compound	unit cell (experimental)
CsTbSiS4 (orthorhombic)	a = 6.35 Å, b = 6.68 Å, c = 17.69 Å
HgBa2CuO4 (P4/mmm, powder, Hg-1201)	a = 3.88 Å, c = 9.53 Å